Values from experiment

When GaAs (laser emission under pressure, 77 K) is measured, the pressure slope of the gap is 115 meV/GPa.